Laboratory data

compound	work function (experimental) [eV]
Ta (outgassed surface)	4.07
C	4.82
Ca (polycrystal, mechanically cleaned surface)	2.9
C (graphite, HOPG)	4.6